Laboratory data

| composition | density [g/cm³], measured |
|---|---|
| Sn4.22Pb1.78Bi2Se9 (orthorhombic, calculated from X-ray cell) | 7 |
| TiB2 (whiskers) | 4.5 |
| AgTe (empressite) | 7.6 |
| SiO2 (β-quartz (low-temperature, trigonal), 298 K) | 2.6 |
| Se (hexagonal, 300 K) | 4.8 |
| Sr10(PO4)6F2 (apatite, synthetic) | 4.2 |
| Li2BeSiO4 (Pc, liberite, from X-ray cell) | 2.7 |
| ZrI4 (cubic, 298 K) | 4.8 |